Laboratory data

When InP (low temperature, about 0 K, 0 K) is measured, the band gap is 1.42 eV.
When Ga0.5In0.5P (film, nominal junction gap, lattice-matched to GaAs) is measured, the band gap is 1.8 eV.